Q: What Grüneisen parameter has been measured for HgSe (high-temperature value)?
A: 0.17.

Task: give the experimental result for Fe (298 K).
Answer: Grüneisen parameter 1.68

Task: give the experimental result for Al (from cV/beta extrapolated to 0 K).
Answer: Grüneisen parameter 2.1

Q: What Grüneisen parameter has been measured for SiO2 (quartz)?
A: 0.68.

Task: give the experimental result for As2Se3 (amorphous, 293 K).
Answer: Grüneisen parameter 0.6

Task: give the experimental result for Cu (fcc, from expansion, compressibility and heat capacity, 298 K).
Answer: Grüneisen parameter 1.96

Task: give the experimental result for C (Fd-3m, diamond).
Answer: Grüneisen parameter 1

Q: What Grüneisen parameter has been measured for KCl (high-temperature limit)?
A: 1.45.